Measured properties

## YbZrF7 (Pm-3m, cubic, disordered)
Lab-measured results
unit cell: a = 4.067 Å

## Ba10Zn8Fe72O126 (R-3m)
Lab-measured results
unit cell: c = 243.98 Å